[measured] Ho (P63/mmc, hcp, at dilute Er impurity (about 10 ppm) in Ho, for Er, 4.2 K): hyperfine field = 750 T
[measured] BaFe10.5Mn1.5O19 (powder, hexaferrite, 2a site, for Fe, 300 K): hyperfine field = 49.1 T
[measured] Fe (bcc, for Fe): hyperfine field = 33.5 T
[measured] CoCr0.8Fe1.2O4 (Fd-3m, spinel, B site, approximate, for Fe, 300 K): hyperfine field = 31 T